## KH (8-coordinate, high-pressure phase)
Experimental results
bulk modulus: 28.5 GPa

## NH4Al(SO4)2(H2O)12 (adiabatic, from single-crystal constants, 298 K)
Experimental results
bulk modulus: 15.67 GPa

## Mg
Experimental results
bulk modulus: 36.9 GPa

## Al2SiO5 (andalusite, adiabatic, Voigt-Reuss-Hill average, 298 K)
Experimental results
bulk modulus: 162 GPa

## Al2SiO5 (Pnma, sillimanite, adiabatic, Hill average from single-crystal elastic constants, 298 K)
Experimental results
bulk modulus: 171.37 GPa

## CdO (Fm-3m, rocksalt (B1), K' fixed at 4)
Experimental results
bulk modulus: 148 GPa

## MgSiO3 (perovskite, 298 K)
Experimental results
bulk modulus: 262 GPa

## NaCl (isothermal, 300 K)
Experimental results
bulk modulus: 23.5 GPa

## CaSO4(H2O)0.5 (powder, bassanite, second-order Birch-Murnaghan fit, 0-3 GPa, 298 K)
Experimental results
bulk modulus: 67 GPa

## GaN (P63mc, wurtzite)
Experimental results
bulk modulus: 204 GPa

## Eu (Im-3m, bcc, 300 K)
Experimental results
bulk modulus: 8.3 GPa

## Pb (typical value, 293 K)
Experimental results
bulk modulus: 45.8 GPa

## Ti2GaN (MAX 211)
Experimental results
bulk modulus: 189 GPa

## Al2O3 (R-3c, corundum)
Experimental results
bulk modulus: 253 GPa

## Al (isotropic elastic moduli)
Experimental results
bulk modulus: 82 GPa

## Ta (298 K)
Experimental results
bulk modulus: 189.72 GPa

## FeS2 (Pa-3, pyrite, from elastic constants)
Experimental results
bulk modulus: 147.9 GPa

## Fe3C (cementite, paramagnetic state, from equation-of-state fit)
Experimental results
bulk modulus: 191 GPa

## Ce3Bi4Pt3 (extrapolated to 0 K, approximate)
Experimental results
bulk modulus: 95 GPa

## ZnS (F-43m, sphalerite, adiabatic)
Experimental results
bulk modulus: 75.2 GPa

## CeB6 (Pm-3m, CsCl-type)
Experimental results
bulk modulus: 182 GPa

## KF (Fm-3m, rocksalt, isothermal, from compiled compressibilities, 298 K)
Experimental results
bulk modulus: 30.5 GPa

## LuFe2O4 (R-3m, powder, rhombohedral R-3m, B0' fixed at 4, 373 K)
Experimental results
bulk modulus: 140 GPa

## Cr2GaC (211 MAX phase)
Experimental results
bulk modulus: 188 GPa